Values from experiment

Task: give the experimental result for (In0.60Ga0.40)2O3 (film).
Answer: band gap 4.2 eV

Task: give the experimental result for CsInSn2S6 (trigonal).
Answer: band gap 2.5 eV

Q: What band gap has been measured for ZnGa6Pb5S15 (orthorhombic)?
A: 2.3 eV.

Task: give the experimental result for Mg2Si.
Answer: band gap 0.8 eV

Q: What band gap has been measured for InP (0 K)?
A: 1.4 eV.

Task: give the experimental result for AlAs (F-43m, zincblende, 0 K).
Answer: band gap 2.2 eV

Task: give the experimental result for GaSb (direct, at zone centre, estimated for 0 K, 0 K).
Answer: band gap 0.8 eV

Q: What band gap has been measured for NaBr (approximate)?
A: 7.5 eV.

Q: What band gap has been measured for GaP (F-43m, zincblende, indirect)?
A: 2.4 eV.

Q: What band gap has been measured for GaN (P63mc, wurtzite, direct, approximate, near liquid helium temperature, reflectance, 4.2 K)?
A: 3.5 eV.

Task: give the experimental result for CuAlS2 (I-42d, chalcopyrite, approximate value).
Answer: band gap 3.5 eV

Task: give the experimental result for GaN0.01As0.99 (film, approximate; N content about 1%, N-implanted, pulsed laser melted and annealed, photomodulated reflectance, 298 K).
Answer: band gap 1.2 eV

Task: give the experimental result for TiO2 (I41/amd, anatase, 10 K).
Answer: band gap 3.5 eV

Q: What band gap has been measured for ZnS (F-43m, zincblende, direct, 300 K)?
A: 3.7 eV.

Task: give the experimental result for GaS (film, bilayer, 1.5 nm thick, approximate value).
Answer: band gap 2.5 eV

Q: What band gap has been measured for KLaGeS4 (monoclinic)?
A: 3.4 eV.